{"formula": "Ge7Sb2Te10 (trigonal)", "source": "experimental", "unit cell": "a = 4.194 Å"}
{"formula": "CaIrO3 (post-perovskite, 536 K)", "source": "experimental", "unit cell": "a = 3.145 Å, b = 9.905 Å, c = 7.315 Å"}
{"formula": "GdFe10.5W0.5Mo (I4/mmm, ThMn12 type)", "source": "experimental", "unit cell": "a = 8.569 Å, c = 4.786 Å"}
{"formula": "P4S6 (β)", "source": "experimental", "unit cell": "a = 7.017 Å, b = 12.04 Å, c = 11.485 Å"}
{"formula": "Sr1.42Ba0.48K0.02Al4.1Si11.9O32(H2O)10 (brewsterite)", "source": "experimental", "unit cell": "a = 6.793 Å, b = 17.573 Å, c = 7.759 Å"}
{"formula": "(NPCl2)5 (orthorhombic)", "source": "experimental", "unit cell": "a = 19.37 Å, b = 15.42 Å, c = 6.23 Å"}
{"formula": "Pb9As13S28 (liveingite)", "source": "experimental", "unit cell": "a = 8.43 Å, b = 70.7 Å, c = 7.91 Å"}
{"formula": "Ca(Fe0.5Mo0.5)O3 (perovskite, orthorhombic)", "source": "experimental", "unit cell": "a = 5.53 Å, b = 7.73 Å, c = 5.42 Å"}
{"formula": "NaBiS2 (Fm-3m, disordered NaCl type)", "source": "experimental", "unit cell": "a = 5.77 Å"}
{"formula": "AlPO4 (cubic, 1273 K)", "source": "experimental", "unit cell": "a = 7.21 Å"}
{"formula": "Gd0.27Au0.49In0.24 (Im-3m, alpha-Fe type)", "source": "experimental", "unit cell": "a = 3.469 Å"}
{"formula": "Cr23C6 (Fm-3m, complex fcc, D8_4 type)", "source": "experimental", "unit cell": "a = 10.655 Å"}
{"formula": "CoTiF6 (R-3c, VF3 type)", "source": "experimental", "unit cell": "a = 5.24 Å, c = 13.48 Å"}
{"formula": "Zn4(P2S6)3 (monoclinic)", "source": "experimental", "unit cell": "a = 21.41 Å, b = 6.552 Å, c = 10.68 Å"}
{"formula": "IrB1.1 (I41/amd, α-ThSi2 type, approximate composition)", "source": "experimental", "unit cell": "a = 2.81 Å"}
{"formula": "PuB6 (cubic)", "source": "experimental", "unit cell": "a = 4.113 Å"}
{"formula": "CsSmGeS4 (orthorhombic)", "source": "experimental", "unit cell": "a = 6.768 Å, b = 17.752 Å, c = 6.488 Å"}
{"formula": "Pb3Te0.667Ga3.334Ge1.999O14 (trigonal)", "source": "experimental", "unit cell": "a = 8.529 Å, c = 5.073 Å"}
{"formula": "NdMnO3 (monoclinic perovskite (M'), near-stoichiometric Mn3+ content)", "source": "experimental", "unit cell": "a = 5.762 Å, b = 5.41 Å, c = 7.544 Å"}
{"formula": "CoAl2O4 (Fd-3m, spinel)", "source": "experimental", "unit cell": "a = 8.106 Å"}
{"formula": "Ti6Ni16Ge7 (Fm-3m, Mg6Cu16Si7 type)", "source": "experimental", "unit cell": "a = 11.421 Å"}
{"formula": "LiInCr4O8 (F-43m, powder, cubic breathing pyrochlore spinel, 298 K)", "source": "experimental", "unit cell": "a = 8.404 Å"}
{"formula": "Ca12Al14O33 (mayenite)", "source": "experimental", "unit cell": "a = 11.97 Å"}
{"formula": "KC8 (KC8 type)", "source": "experimental", "unit cell": "a = 4.94 Å, c = 21.345 Å"}